Values from experiment

Q: What diffusion prefactor D0 has been measured for Si (polycrystal, substitutional dopant, for Ga)?
A: 0.494 cm²/s.

Task: give the experimental result for GaAs (for Ag).
Answer: diffusion prefactor D0 0.007 cm²/s

Q: What diffusion prefactor D0 has been measured for Fe (γ, 4.0 at% C, for C, 1023 to 1573 K)?
A: 0.14 cm²/s.

Task: give the experimental result for InP (F-43m, zincblende, for Au).
Answer: diffusion prefactor D0 1.32e-05 cm²/s